composition & method & diffusion prefactor D0 [cm²/s] \\
\hline
U (γ, chemical diffusion, up to solubility limit, for Ce, 1073 to 1273 K) & experiment & 3.92 \\
Fe (Im-3m, α (bcc), 0.8-2.5 wt% Ti, for Ti, 1348 to 1498 K) & experiment & 3.15 \\